Measurements on K3Na(FeO4)2 (P-3m1, powder, glaserite type, relative to alpha-Fe, for Fe, 298 K) yield an isomer shift of -0.89 mm/s.
Measurements on Na2Fe5Si8O24H2 (riebeckite, relative to Fe foil, Fe2+ at M(3), for Fe, 298 K) yield an isomer shift of 1.1 mm/s.
By experiment, one obtains for SrFe6Cr6O19 (4f1 site, relative to Rh, paramagnetic, for Fe, 489 K) an isomer shift of 0.14 mm/s.
Measurements on Fe(OH)2 (vs alpha-Fe; dispersed on carbon electrode in 4 M KOH at -1.1 V, for Fe) yield an isomer shift of 1.1 mm/s.
By experiment, one obtains for KFe3FeSi3O10(OH)2 (ferriannite, relative to Fe foil, Fe3+ at T site, for Fe, 298 K) an isomer shift of 0.2 mm/s.
By experiment, one obtains for LaCoO3 (relative to Fe; high-spin Fe3+ line, 57Co-doped sample as source, for Fe, 300 K) an isomer shift of 0.68 mm/s.
Measurements on PbSnF4 (against alpha-Sn, for Sn, 80 K) yield an isomer shift of 1.22 mm/s.
By experiment, one obtains for Fe0.9932Ti0.0068 (polycrystal, relative to alpha-Fe; satellite spectrum, Fe atoms with Ti near neighbours, for Fe) an isomer shift of -0.03 mm/s.